[experimental] SiC (C 1s, substrate under epitaxial graphene, for C): core-level binding energy = 283.5 eV
[experimental] TiO2 (film, anatase, 1s main peak, annealed in Ar at 550 C, mainly anatase with little rutile, for O): core-level binding energy = 530.2 eV
[experimental] NaBr (4s1/2, for Br): core-level binding energy = 15.5 eV
[experimental] NaI (4d3/2, for I): core-level binding energy = 51.9 eV